Experimental results

Cr2N (293 K) was studied experimentally, and its thermal conductivity equals 21.7 W/(m K).
Si (same value for p-type and n-type, 298 K) was studied experimentally, and its thermal conductivity equals 150 W/(m K).
UO2.02 (3.7% porosity, 1070 K) was studied experimentally, and its thermal conductivity equals 3.07 W/(m K).
Ca5(PO4)3OH (ceramic, hydroxyapatite, typical value) was studied experimentally, and its thermal conductivity equals 1.3 W/(m K).
Si3N4 was studied experimentally, and its thermal conductivity equals 18.8 W/(m K).
UO2 (298 K) was studied experimentally, and its thermal conductivity equals 8.7 W/(m K).
C (monolayer, graphene, single layer supported on SiO2, approximate, in the basal plane, 298 K) was studied experimentally, and its thermal conductivity equals 600 W/(m K).
As measured, Si (diamond, 373 K) is found to have a thermal conductivity of 105 W/(m K).